- Th (bulk sample): work function (lab-measured) 3.71 eV
- Ni (film, as evaporated): work function (lab-measured) 5.03 eV
- Ge: work function (lab-measured) 4.66 eV
- K (bcc, printed beside the (100) row; possibly polycrystalline or film, orientation mark not legible): work function (lab-measured) 2.3 eV